Experimental results

Experiments find that Mg2Sn has a heat of fusion of 11 kcal/mol.